{"formula": "Y2SiO5", "source": "measured", "melting point [°C]": 1980}
{"formula": "Pr (hexagonal)", "source": "measured", "melting point [°C]": 931}
{"formula": "Ag3Sn (incongruent, partial melting to zeta + liquid)", "source": "measured", "melting point [°C]": 480}
{"formula": "Li2ZrO3", "source": "measured", "melting point [°C]": 1700}
{"formula": "TlBr0.42I0.58 (Pm-3m, CsCl type)", "source": "measured", "melting point [°C]": 414}
{"formula": "Nd2Ge2O7 (incongruent, with decomposition)", "source": "measured", "melting point [°C]": 1820}
{"formula": "KF", "source": "measured", "melting point [°C]": 855}
{"formula": "Mo5Ge3 (W5Si3 type, incongruent, peritectic)", "source": "measured", "melting point [°C]": 1730}
{"formula": "LiGd(MoO4)2 (I41/a, scheelite)", "source": "measured", "melting point [°C]": 1040}
{"formula": "Fe2Sc (Laves phase, congruent, approximate)", "source": "measured", "melting point [°C]": 1600}
{"formula": "Ga2S3", "source": "measured", "melting point [°C]": 1130}
{"formula": "W2C (β, congruent, maximum slightly below stoichiometric carbon)", "source": "measured", "melting point [°C]": 2780}
{"formula": "K0.5Na1.5SO4 (minimum melting point of solid solution series)", "source": "measured", "melting point [°C]": 832}
{"formula": "PbIn2Se4 (orthorhombic, at 55 mol% PbSe within homogeneity region)", "source": "measured", "melting point [°C]": 718}
{"formula": "CaMgSiO4 (incongruent)", "source": "measured", "melting point [°C]": 1500}
{"formula": "ZrC (face-centered cubic)", "source": "measured", "melting point [°C]": 3530}
{"formula": "Cs2TeCl6", "source": "measured", "melting point [°C]": 719}
{"formula": "MgF2", "source": "measured", "melting point [°C]": 1260}
{"formula": "RbCl", "source": "measured", "melting point [°C]": 712}
{"formula": "Ge4As2Te7 (incongruent)", "source": "measured", "melting point [°C]": 490}
{"formula": "SrSeO4", "source": "measured", "melting point [°C]": 1580}
{"formula": "Rh0.501Co0.499", "source": "measured", "melting point [°C]": 1540}
{"formula": "AuSn4 (η, PtSn4 type, incongruent)", "source": "measured", "melting point [°C]": 257}
{"formula": "HNO3(H2O) (solid)", "source": "measured", "melting point [°C]": -38}